Reported measurements

Al was studied experimentally, and its vacancy formation energy equals 0.62 eV.
As measured, Cs (Im-3m, bcc, for Cs) is found to have a vacancy formation energy of 0.28 eV.
As measured, Pb (fcc, monovacancy) is found to have a vacancy formation energy of 0.54 eV.
As measured, Au (fcc) is found to have a vacancy formation energy of 0.87 eV.
Mg (hexagonal) was studied experimentally, and its vacancy formation energy equals 0.81 eV.
As measured, Si (neutral vacancy, uncertainty 0.2 eV) is found to have a vacancy formation energy of 3.6 eV.
Nb (Im-3m, bcc) was studied experimentally, and its vacancy formation energy equals 2.7 eV.
As measured, Au (polycrystal, 99.999% pure wire) is found to have a vacancy formation energy of 1.02 eV.
As measured, Au is found to have a vacancy formation energy of 0.93 eV.
As measured, Si (approximate value) is found to have a vacancy formation energy of 3.6 eV.
As measured, Pb (fcc) is found to have a vacancy formation energy of 0.49 eV.
As measured, Ag (recommended monovacancy formation enthalpy) is found to have a vacancy formation energy of 0.99 eV.